Experimental results

Task: give the experimental result for AgBr.
Answer: melting point 691 K

Task: give the experimental result for Tl.
Answer: melting point 580 K

Q: What melting point has been measured for TaC (congruent maximum, at carbon fraction 0.47)?
A: 4260 K.

Task: give the experimental result for AgNO3 (hexagonal).
Answer: melting point 483 K

Q: What melting point has been measured for Sr(NO3)2?
A: 918 K.

Task: give the experimental result for U0.8Pu0.2O2 (liquidus).
Answer: melting point 3060 K

Q: What melting point has been measured for SrFe12O19 (M-type)?
A: 1690 K.

Q: What melting point has been measured for SrLi(PO3)3 (long-chain polyphosphate, incongruent)?
A: 1020 K.

Q: What melting point has been measured for Er (hexagonal)?
A: 1800 K.

Task: give the experimental result for Cu.
Answer: melting point 1360 K

Q: What melting point has been measured for Na2SO4?
A: 1160 K.

Task: give the experimental result for Sc2SiO5.
Answer: melting point 2220 K

Task: give the experimental result for H2 (solid, para-hydrogen).
Answer: melting point 14 K

Q: What melting point has been measured for ZrBr4 (under own vapour pressure above 1 atm)?
A: 723 K.

Task: give the experimental result for Cu2SnS3 (melting or peritectic decomposition).
Answer: melting point 1120 K

Task: give the experimental result for UO2 (unirradiated, zero burnup).
Answer: melting point 3110 K

Task: give the experimental result for CeO2.
Answer: melting point 2870 K

Q: What melting point has been measured for HgCl2 (orthorhombic)?
A: 553 K.

Q: What melting point has been measured for KOH (cubic)?
A: 677 K.

Q: What melting point has been measured for MgO (Fm-3m, periclase)?
A: 3100 K.

Q: What melting point has been measured for CuGe2P3?
A: 1110 K.

Q: What melting point has been measured for Kr (Fm-3m, fcc)?
A: 116 K.

Task: give the experimental result for LiCl (α).
Answer: melting point 883 K

Q: What melting point has been measured for CaFe4O7?
A: 1500 K.